Laboratory data

By experiment, one obtains for Pb3Sc2WO9 (ceramic) a ferroelectric Curie temperature of 261 K.

Measurements on Lu2CoMnO6 (polycrystal, magnetically induced ferroelectricity) yield a ferroelectric Curie temperature of 35 K.

By experiment, one obtains for RbH3(SeO3)2 (improper ferroelectric) a ferroelectric Curie temperature of 153 K.

By experiment, one obtains for DyMn2O5 (highest of three successive ferroelectric transitions) a ferroelectric Curie temperature of 40 K.

Measurements on BaTiO3 (cubic Pm-3m to tetragonal P4mm) yield a ferroelectric Curie temperature of 394 K.

Measurements on SrBi2Nb2O9 yield a ferroelectric Curie temperature of 713 K.

Measurements on Rb3MoO3F3 yield a ferroelectric Curie temperature of 538 K.

By experiment, one obtains for PbFe0.5Nb0.5O3 (perovskite) a ferroelectric Curie temperature of 387 K.

Measurements on K0.95Li0.05Ta0.4Nb0.6O3 (cooling run) yield a ferroelectric Curie temperature of 423 K.